Values from experiment

formula	Néel temperature (measured) [K]
HoMn0.5Cr0.5O3 (Pnma, orthorhombic GdFeO3 type, lower of two Néel temperatures (Mn/Cr and Ho moments order separately))	10
TaFe2	30
DyFeO3 (perovskite, rare-earth sublattice ordering, not Fe)	4.5
Pr1.90Ca0.10CuO4 (I4/mmm, T', as-grown, approximate onset of magnetic peak)	290
DyCu2Si2 (I4/mmm, ThCr2Si2 type)	11.8
Co0.292Ni0.708Cl2(H2O)6	4.26
TbAsO4	1.35
NiVO3 (triclinic distorted ilmenite)	153